Laboratory data

Experiment gives Si (double donor, neutral S0 (two bound electrons), 1s(A1) ground state, for S) a defect level below the conduction band of 302.2 meV.
Experiments find that CdS (donor, S site, for I) has a defect level below the conduction band of 34 meV.
Experiments find that ZnSe (donor, for Al) has a defect level below the conduction band of 26.3 meV.
Experiment gives ZnO (shallow donor, hydrogen or hydrogen-native defect complex, for H) a defect level below the conduction band of 37 meV.
Experiments find that Si (double donor, singly ionised state D+ (+/++), substitutional, for Se) has a defect level below the conduction band of 589 meV.
Experiment gives GaP (donor, Ga site, optical ionization, for Si) a defect level below the conduction band of 85.1 meV.
Experiment gives GaAs (donor, for S) a defect level below the conduction band of 5.9 meV.
Experiments find that Si (double donor, 0/+, isolated substitutional, 1s(A1) ground state, for Se) has a defect level below the conduction band of 306.63 meV.
Experiments find that Ge (acceptor, Au- level, for Au, 20 to 300 K) has a defect level below the conduction band of 200 meV.
Experiments find that Si (donor, +/0, substitutional, for As) has a defect level below the conduction band of 53.7 meV.
Experiment gives CdS (donor, S site, for Cl) a defect level below the conduction band of 32.7 meV.
Experiments find that Ge (substitutional donor, for Sb) has a defect level below the conduction band of 10.29 meV.
Experiment gives InP (acceptor, for Cr) a defect level below the conduction band of 400 meV.
Experiment gives GaAs (film, EC2 electron trap, apparent activation energy, T^2 corrected, for Ni) a defect level below the conduction band of 480 meV.
Experiment gives Si (donor, ground state, for P) a defect level below the conduction band of 45.7 meV.
Experiment gives SiC (R3m, 15R, donor, N-doped 6e16 cm-3, for N, 298 K) a defect level below the conduction band of 47 meV.
Experiment gives GaAs (donor, As site, for S) a defect level below the conduction band of 6.1 meV.
Experiment gives Si (donor, Nd 7.9e15 cm-3, for As) a defect level below the conduction band of 52.54 meV.
Experiment gives Ge (donor, Sb-doped 0.25 ohm cm n-type, before irradiation, for Sb) a defect level below the conduction band of 10 meV.
Experiment gives GaP (donor, Ga site, for Si, 20 K) a defect level below the conduction band of 85 meV.
Experiments find that GaAs (donor, shallowest reported, for Si, 300 K) has a defect level below the conduction band of 5.8 meV.
Experiment gives Ge (donor, before irradiation, 0.25 ohm cm n-type, for Sb) a defect level below the conduction band of 10 meV.
Experiment gives GaP (donor, V site, for Te) a defect level below the conduction band of 93 meV.
Experiments find that Si (donor, substitutional, ground state 1s(A1), for As) has a defect level below the conduction band of 53.77 meV.
Experiments find that Si (substitutional double donor, first ionization level, for S) has a defect level below the conduction band of 302 meV.
Experiments find that GaN (film, donor, N site, single-donor fit, electron density 1e18 to 4e18 cm-3, for O) has a defect level below the conduction band of 27 meV.
Experiment gives PbTe (deep impurity level, approximate value, for V) a defect level below the conduction band of 20 meV.
Experiment gives AlN (donor, for Si) a defect level below the conduction band of 60 meV.
Experiments find that Al0.85Ga0.15As (shallow donor, indirect-gap alloy, for Sn) has a defect level below the conduction band of 59 meV.
Experiments find that Si (neutral pair donor, 0/+, 1s(A1+) ground state, for Te-Te pair) has a defect level below the conduction band of 158.2 meV.
Experiments find that GaN (P63mc, wurtzite, donor, for O) has a defect level below the conduction band of 33 meV.
Experiments find that Ge (donor, ground state 1s(A1), for As) has a defect level below the conduction band of 14.18 meV.